Laboratory data

formula	isomer shift (experimental) [mm/s]
Sm2BaZnO5 (powder, against alpha-Fe; dilute Fe dopant, signal of 34% area, for Fe)	0.32
(NH4)2SnCl6 (relative to SnO2, for Sn)	0.48
Fe2O3 (maghemite, against metallic Fe, octahedral B site, for Fe, 4 K)	0.48
CuFeS2 (chalcopyrite, relative to metallic iron, for Fe, 295 K)	0.23
Na4SnS4 (relative to BaSnO3 source at room temperature, for Sn, 77 K)	1.2
FeCl2(H2O)4 (against 310 stainless steel, for Fe, 298 K)	1.3
Y2Fe17 (P63/mmc, Th2Ni17 type, relative to alpha-Fe, 12k site, for Fe, 85 K)	0.007
V2FeO4 (relative to alpha-Fe, for Fe, 300 K)	1
NpPd3 (237Np, against NpAl2, for Np, 4.2 K)	-2.19
Eu0.7MoO4 (scheelite type, Eu(III) site, relative to EuF3, for Eu)	0.6
EuCl2 (powder, vs EuF3, for Eu, 298 K)	-13.103
K2IrCl6 (193Ir 73 keV line, against 193Os/Os source, for Ir, 4.2 K)	-1.45
FeOOH (akaganeite, relative to Fe metal; doublet with splitting 0.95 mm/s, for Fe, 300 K)	0.38
Eu3Ti2O7 (relative to Sm2O3; component with very small quadrupole interaction, for Eu, 2.3 K)	-13.8
SnMo6S8 (relative to BaSnO3, for Sn, 300 K)	3.62
YSr2Cu2.78Fe0.01(SO4)0.21O7 (Pmmm, polycrystal, vs metallic Fe at RT; species B, fivefold pyramidal Cu(1) site, for Fe, 298 K)	0.141